Values from experiment

| formula | temperature slope of the gap [meV/K], experimental |
|---|---|
| AgGaGeS4 (100 to 300 K) | -0.85 |
| C (Fd-3m, diamond, indirect gap, approximate, 600 K) | -0.11 |
| Te (trigonal, 100 to 300 K) | -0.04 |
| Ga0.605In0.395P (film, direct, luminescence, 100 to 300 K) | -0.43 |
| TiO2 (rutile, linear fit) | -0.66 |
| Ag2In2GeSe6 (100 to 300 K) | -0.35 |
| SiC (P63mc, α, hexagonal, polytype uncertain) | -0.38 |
| FeSi2 (derived from thermal conductivity, thermal conductivity, 700 to 1200 K) | -0.45 |
| Si (Fd-3m, diamond, Hall and conductivity) | -0.36 |
| GaAs (F-43m, zincblende, 300 K) | -0.5 |
| CuInSe2 (I-42d, chalcopyrite, absorption, 100 to 300 K) | -0.12 |
| Ga0.28In0.72As0.59P0.41 (direct gap) | -0.39 |
| CdS | -0.47 |
| AlAs (indirect) | -0.4 |
| PbSe (Fm-3m, rock-salt) | 0.47 |
| SiC (P63mc, 6H, indirect gap, photodiode spectral cutoff, 295 to 673 K) | -0.38 |
| SiC (P63mc, α, wurtzite, 300 K) | -0.33 |
| Ag2S (Im-3m, β, argentite) | -0.04 |
| GeSe (indirect, E parallel to a, along a) | -0.86 |
| Se (amorphous, 300 K) | -0.7 |
| SnS2 (indirect gap) | -0.7 |